Experimental results

Ta (polycrystal, Richardson plot value, fitted with A) | experimental | work function 4.25 eV
Ba3Y4O9 (thermionic, 1300 K) | experimental | work function 2.6 eV
BaO (Richardson plot value with fitted A) | experimental | work function 1.95 eV
LiCoO2 (p-type) | experimental | work function 4.36 eV
Dy2O3 (effective work function, 1850 K) | experimental | work function 3 eV
Ag (approximate) | experimental | work function 4.6 eV
La (dhcp) | experimental | work function 3.3 eV
Pt (clean surface in vacuum) | experimental | work function 5.65 eV
Pt ((111) face) | experimental | work function 5.7 eV
La2O3 (effective work function at T, 1800 K) | experimental | work function 4.2 eV
C (monolayer, graphene, undoped transferred graphene film) | experimental | work function 4.52 eV
Si ((100) face, p-type, relatively uncertain value) | experimental | work function 4.91 eV
Fe2O3 ((0001) face, α, polished and annealed) | experimental | work function 5.4 eV
Ba (polycrystal, not well substantiated) | experimental | work function 2.7 eV
Pt (approximate value) | experimental | work function 5.36 eV
VB2 (probably effective work function, type uncertain) | experimental | work function 3.88 eV
Tl (clean surface in vacuum) | experimental | work function 3.9 eV
W | experimental | work function 4.35 eV
ScB2 (Richardson constant 4.6) | experimental | work function 2.9 eV
Nb (Im-3m, bcc) | experimental | work function 4.01 eV
Mo (Im-3m, (110) face, bcc) | experimental | work function 4.95 eV
Ag (average over several experimental determinations) | experimental | work function 4.3 eV
ZrB2 | experimental | work function 3.94 eV
W (Im-3m, (100) face, bcc) | experimental | work function 4.9 eV
CrB (extrapolated to 0 K from linear high-temperature dependence) | experimental | work function 3.02 eV
TaAl3 (approximate, 1500 K) | experimental | work function 3 eV
Th (polycrystal) | experimental | work function 3.3 eV
TaC (2000 K) | experimental | work function 3.65 eV
Ti | experimental | work function 4.53 eV
Zn2In2O5 (n-type conducting) | experimental | work function 5 eV
Pt (polycrystal) | experimental | work function 5.5 eV
Ge (cleaved surface, average over bulk dopings) | experimental | work function 4.8 eV